CaCO3 (aragonite, field along vibration direction of least refractive index, least principal value) by measurement -> static permittivity 6.5
Ba2NaNb5O15 (clamped, along c) by measurement -> static permittivity 20
Nd2O3 (film, ALD film) by measurement -> static permittivity 10
C (diamond, at 100 MHz, 298 K) by measurement -> static permittivity 5.5
Ba4(Sm0.28Nd0.72)9.33Ti18O54 (ceramic, microwave frequency) by measurement -> static permittivity 83
Ba2ScSbO6 (tetragonal, at 1 MHz) by measurement -> static permittivity 24
BaTiO3 (P4mm, tetragonal, constant stress, [111]-poled engineered domains, 20 um domain size, along [111]) by measurement -> static permittivity 2120
CoGa2O4 (spinel) by measurement -> static permittivity 9.2
Ba8Ta4.64Ti2.2O24 (ceramic, at microwave frequency) by measurement -> static permittivity 44
LiNbO3 (clamped, congruent, doped 2 mol% ZrO2, along c, 298 K) by measurement -> static permittivity 25
LiTaO3 (for X112°-Y SAW cut) by measurement -> static permittivity 42
Pb(Fe0.5Nb0.5)O3 (ceramic, approximate value, bulk pressed pellets, 298 K) by measurement -> static permittivity 2000
CdS (in the basal plane, 300 K) by measurement -> static permittivity 8.3
BaTiO3 (ceramic, tetragonal, at about 1 GHz, before high-frequency drop) by measurement -> static permittivity 1500
B4C (rhombohedral) by measurement -> static permittivity 10
HIO3 (α, along b) by measurement -> static permittivity 12
CaCO3 (aragonite, natural crystal, Herrengrund, newer method, along c) by measurement -> static permittivity 6.5
Ca(Eu0.5Ta0.5)O3 (ceramic, at microwave frequency) by measurement -> static permittivity 27
ZnO (hexagonal, along c, 298 K) by measurement -> static permittivity 9.9
ZrSiO4 (zircon, at 75 cm wavelength, in the basal plane) by measurement -> static permittivity 13
ZrSiO4 (I41/amd, zircon, at 1 MHz) by measurement -> static permittivity 9
BaTe4O9 (ceramic, microwave frequency (GHz)) by measurement -> static permittivity 18
Ba0.8Sr0.2La4Ti4O15 (ceramic, microwave frequency) by measurement -> static permittivity 47
Pb(Zr0.52Ti0.48)O3 (film, 1 um film, 298 K) by measurement -> static permittivity 1400